composition & method & longitudinal speed of sound [m/s] \\
\hline
MgAl2O4 (along [100]) & experiment & 8800 \\
KAlSi3O8 (microcline, isotropic average, natural mineral) & experiment & 6000 \\
TiSe2 (P-3m1, along [100]) & experiment & 4870 \\
Ti3GeC2 (312 MAX phase) & experiment & 8230 \\